Reported measurements

According to lab measurements, Cd3As2 (298 K) has a formation enthalpy of -10 kcal/mol.
In the laboratory, KI (Fm-3m, NaCl structure, 298 K) shows a formation enthalpy of -78.3 kcal/mol.
In the laboratory, B (amorphous, 298 K) shows a formation enthalpy of 0.9 kcal/mol.
In the laboratory, CuI shows a formation enthalpy of -16 kcal/mol.